## Ta5Ge3 (α)
Measured results
unit cell: a = 6.599 Å, c = 12.01 Å

## Li0.92Ni1.08O2 (R-3m, powder, α-NaFeO2 type)
Measured results
unit cell: a = 2.885 Å, c = 14.21 Å

## ZrBe2 (P6/mmm, AlB2 type)
Measured results
unit cell: a = 3.82 Å, c = 3.25 Å

## BaSc0.5Ta0.5O3 (Pm-3m, cubic perovskite)
Measured results
unit cell: a = 4.12 Å

## Bi2Mn4O10
Measured results
unit cell: b = 8.534 Å

## Yb5Ga2Sb6 (orthorhombic)
Measured results
unit cell: c = 4.402 Å

## K3Co(NO2)6 (J2_1 or related)
Measured results
unit cell: a = 10.47 Å

## FeSbTe (arsenopyrite type, 298 K)
Measured results
unit cell: a = 6.56 Å